{"formula": "Ne (solid, 20 K)", "source": "measured", "thermal conductivity [W/(m K)]": 0.4}
{"formula": "CoSn1.5Te1.5 (R-3, ternary skutterudite, rhombohedral, 300 K)", "source": "measured", "thermal conductivity [W/(m K)]": 0.6}